Laboratory data

Researchers measured Mn2.4Zn0.4Sn0.2O4 (I41/amd, hausmannite type) and found that its magnetic order is ferrimagnetic. When Mn2VSi is measured, the magnetic order is antiferromagnetic. Researchers measured YBa2Cu3O6.15 (powder, tetragonal) and found that its magnetic order is antiferromagnetic. Researchers measured NdRh4B4 (long-wavelength modulated) and found that its magnetic order is antiferromagnetic. When KCuF3 (P4/mbm, tetragonal polytype, P4/mbm) is measured, the magnetic order is antiferromagnetic. When CsFeF4 (powder, α, 4.2 K) is measured, the magnetic order is antiferromagnetic. When FeGe (P6/mmm, hexagonal) is measured, the magnetic order is antiferromagnetic. When Li2Co(SO4)2 (P21/c, powder, marinite) is measured, the magnetic order is antiferromagnetic. When MnBi2Te4 (A-type, bulk) is measured, the magnetic order is antiferromagnetic. When Cr2O3 is measured, the magnetic order is antiferromagnetic. Researchers measured CoO (f.c.c.) and found that its magnetic order is antiferromagnetic. Researchers measured CrCl3 (R-3, BiI3 type) and found that its magnetic order is antiferromagnetic. When Pt2F6 is measured, the magnetic order is ferromagnetic. When Gd0.8Y0.2 is measured, the magnetic order is ferromagnetic. When BaFe2As2 (ThCr2Si2 type) is measured, the magnetic order is antiferromagnetic. Researchers measured Ca14MnSb11 (Ca14AlSb11 type) and found that its magnetic order is ferromagnetic. Researchers measured Tb(OH)3 (1.3 K) and found that its magnetic order is ferromagnetic. When Mn3O4 (tetragonal) is measured, the magnetic order is ferrimagnetic. When Mn2Sb0.7As0.3 (powder, tetragonal, below exchange inversion at 35-115 C; ferrimagnetic above) is measured, the magnetic order is antiferromagnetic. When CoCr2O4 (Fd-3m, spinel) is measured, the magnetic order is ferrimagnetic. Researchers measured TbSb (zero field, moments along [111]) and found that its magnetic order is antiferromagnetic. When Mn2SnO4 (Fd-3m, spinel) is measured, the magnetic order is ferrimagnetic. When Ca3Fe2Ge3O12 (Ia-3d, garnet) is measured, the magnetic order is antiferromagnetic. When Sr2IrO4 (canted moments in basal plane) is measured, the magnetic order is antiferromagnetic. Researchers measured UNTe (P4/nmm, PbFCl type) and found that its magnetic order is ferromagnetic. Researchers measured Y2Fe17 and found that its magnetic order is ferromagnetic. Researchers measured Bi2CuMnO6 (double perovskite) and found that its magnetic order is ferrimagnetic. When MnO (B1 with small distortion below the Néel temperature) is measured, the magnetic order is antiferromagnetic. Researchers measured Gd2IC and found that its magnetic order is ferromagnetic. Researchers measured NiCl2 (ferromagnetic planes stacked antiferromagnetically, spins in the planes) and found that its magnetic order is antiferromagnetic. Researchers measured Li3Ni2BiO6 (C2/m, polycrystal) and found that its magnetic order is antiferromagnetic. Researchers measured Mn(NH4)2(SO4)2(H2O)6 (monoclinic) and found that its magnetic order is antiferromagnetic.